compound	density (experimental) [g/cm³]
KHSO4 (Pbca, mercallite, synthetic)	2.3
FeSO4(H2O)7 (monoclinic)	1.9
Cu2GeCr4Se9 (tetragonal, experimental density)	5.6
PrCl3(H2O)7 (P-1, triclinic)	2.2